| composition | unit cell, measured |
|---|---|
| SiP2O7 | a = 7.47 Å |
| MgCrO4(H2O)5 (triclinic cell) | a = 6.36 Å, b = 10.75 Å, c = 6.16 Å |
| Nd1.85Ce0.15CuO4 (tetragonal, x about 0.15) | a = 3.95 Å, c = 12.08 Å |
| La1.6Ba1.4CuO4.97 (P4/mbm, powder, tetragonal La2BaCuO5 type) | a = 6.9 Å, c = 5.87 Å |
| PrGaO3 (perovskite, cubic or pseudocubic cell) | a = 3.86 Å |
| In (I4/mmm, In type, face-centred tetragonal cell, four atoms) | a = 4.6 Å, c = 4.95 Å |
| YbMnO3 (orthorhombic perovskite, Pbnm) | a = 5.22 Å, b = 5.8 Å, c = 7.31 Å |
| Na7Cr4(PO4)(P2O7)4 (P-421c) | a = 14.06 Å, c = 6.31 Å |
| In6Sb4Se9Te6 (hexagonal) | a = 4.04 Å, c = 29.35 Å |
| Ca(La0.5Nb0.5)O3 (monoclinic) | a = 4.07 Å, b = 4.07 Å, c = 4.07 Å |
| UCo4B4 (P42/nmc, CeCo4B4 type) | a = 5.1 Å, c = 7.04 Å |
| K2Mn(NH2)4 | a = 7.45 Å, b = 7 Å, c = 13.56 Å |
| Ni3N (hexagonal, h.c.p. Ni with interstitial N) | a = 2.67 Å, c = 4.31 Å |
| Na2(VO)(P2O7) | a = 7.72 Å, b = 13.32 Å, c = 6.29 Å |
| MnP (B31) | a = 5.91 Å, b = 5.27 Å, c = 3.17 Å |
| La1.85Sr0.15CuO4 (I4/mmm, tetragonal, 300 K) | a = 3.78 Å |
| Pb9Sb22S42 (zinkenite, subcell) | a = 22.11 Å, c = 4.33 Å |
| MnZrF6 (R-3, LiSbF6 type, low-temperature form, at or below 143 K) | c = 14.12 Å |
| Ru2B3 (P63/mmc, powder, W2B5 type, arc-melted) | a = 2.9 Å, c = 12.81 Å |
| Zr2Se (Ta2P type) | a = 12.64 Å, b = 15.8 Å, c = 3.6 Å |
| Gd2(MoO4)3 (orthorhombic) | a = 10.39 Å, b = 10.42 Å, c = 10.7 Å |
| Cs (Im-3m, bcc) | a = 6.05 Å |
| C60 (fcc fullerite) | a = 14.2 Å |
| SiO2 (P41212, α-cristobalite, 473 K) | a = 4.99 Å, c = 6.97 Å |
| Au (Fm-3m, fcc, 298 K) | a = 4.1 Å |
| PbGe4O9 (P321, α) | a = 11.42 Å, c = 4.75 Å |
| LuGaZn5O8 (R-3m, (1,5)-type) | a = 3.32 Å, c = 56.44 Å |
| Ag2Se (orthorhombic, 373 K) | a = 4.34 Å, b = 7.08 Å, c = 7.79 Å |
| SmLiGe2 (LiCaSi2 type) | a = 7.79 Å, b = 3.9 Å, c = 10.53 Å |
| CoFeF5(H2O)7 (powder, triclinic, 298 K) | a = 6.51 Å, b = 8.99 Å, c = 10.46 Å |
| CaPb2TeO6 (monoclinic) | a = 10.23 Å, b = 5.79 Å, c = 10.17 Å |
| CuPb4(SO4)O2(OH)4(H2O) (elyite, smaller cell, b and c halved) | a = 14.29 Å, b = 5.77 Å, c = 7.31 Å |